Researchers measured InP (film, 5.7e+15 carriers per cm³, n-type epitaxial layer, carriers = net donor density, Hall, 300 K) and found that its electron mobility is 4950 cm²/(V s).
When Cd2SnO4 (film, 5e+20 carriers per cm³, sputtered, substrate 200 C, not annealed, Hall) is measured, the electron mobility is 22 cm²/(V s).
When SiC (P63mc, 6H, approximate, along c) is measured, the electron mobility is 100 cm²/(V s).
When WO3 is measured, the electron mobility is 12 cm²/(V s).
When CdTe (impurity concentration 1e16 cm-3, 300 K) is measured, the electron mobility is 900 cm²/(V s).
When HgS (natural crystal, maximum value, along c, 77 K) is measured, the electron mobility is 157 cm²/(V s).
When GaN (high-quality n-type material of vertical Schottky diode) is measured, the electron mobility is 930 cm²/(V s).
Researchers measured PbS (rock salt, 300 K) and found that its electron mobility is 600 cm²/(V s).